Reported measurements

## SiC (4H, acceptor density 1e16 cm-3, 300 K)
Lab-measured results
hole mobility: 115 cm²/(V s)

## CuY0.95Ca0.05O2 (3.3e+19 carriers per cm³, delafossite, small-polaron hopping, carrier density from thermopower model, log pO2 about -3.9, 1013 K)
Lab-measured results
hole mobility: 0.05 cm²/(V s)

## Ru0.5Pd0.5Sb3 (1e+20 carriers per cm³, skutterudite, 298 K)
Lab-measured results
hole mobility: 53 cm²/(V s)

## SnS (4.9e+15 carriers per cm³, undoped, p-type, vapour-grown, Hall, 298 K)
Lab-measured results
hole mobility: 0.4 cm²/(V s)

## InP (impurity concentration 1e14 cm-3, 300 K)
Lab-measured results
hole mobility: 140 cm²/(V s)

## Ga0.40In0.60P0.15As0.85 (F-43m, zincblende, p-type, acceptor density 1e17 cm-3, 300 K)
Lab-measured results
hole mobility: 150 cm²/(V s)

## In0.75Al0.25Sb (p-type, 298 K)
Lab-measured results
hole mobility: 400 cm²/(V s)

## PbSe (Fm-3m, halite, 298 K)
Lab-measured results
hole mobility: 900 cm²/(V s)

## InSb (F-43m, zincblende, approximate, 298 K)
Lab-measured results
hole mobility: 700 cm²/(V s)

## Se (amorphous, drift)
Lab-measured results
hole mobility: 0.16 cm²/(V s)

## Sn (Fd-3m, grey tin, diamond, Hall, 270 K)
Lab-measured results
hole mobility: 3000 cm²/(V s)

## ZnO (P-doped p-type, highest reported, about 1 is more common, 298 K)
Lab-measured results
hole mobility: 39.3 cm²/(V s)

## GaAs (film, 6.2e+14 carriers per cm³, p-type, undoped epitaxial layer, 293 K)
Lab-measured results
hole mobility: 364 cm²/(V s)

## GaAs (near-intrinsic impurity level, 300 K)
Lab-measured results
hole mobility: 400 cm²/(V s)

## Ge (Fd-3m, diamond, intrinsic, drift, 300 K)
Lab-measured results
hole mobility: 1900 cm²/(V s)

## PbTe (1.7e+18 carriers per cm³, p-type, Au-doped 2.7e-3 at.%, Hall, 300 K)
Lab-measured results
hole mobility: 790 cm²/(V s)

## CeFe4Sb12 (5.5e+21 carriers per cm³, filled skutterudite, 298 K)
Lab-measured results
hole mobility: 1.5 cm²/(V s)

## Mg2Pb (light holes, 4.2 K)
Lab-measured results
hole mobility: 83000 cm²/(V s)

## Pb0.98Na0.02Te (1.2e+20 carriers per cm³, p-type, Hall, 298 K)
Lab-measured results
hole mobility: 95 cm²/(V s)

## Ge (Hall, 300 K)
Lab-measured results
hole mobility: 3400 cm²/(V s)

## CrSi2 (P6222, 4e+20 carriers per cm³, C40, approximate, Hall, 300 K)
Lab-measured results
hole mobility: 15 cm²/(V s)

## Ge (1e+16 carriers per cm³, 300 K)
Lab-measured results
hole mobility: 1500 cm²/(V s)

## GaAs (F-43m, 1e+19 carriers per cm³, zincblende, 300 K)
Lab-measured results
hole mobility: 50 cm²/(V s)

## Zn3P2 (tetragonal)
Lab-measured results
hole mobility: 100 cm²/(V s)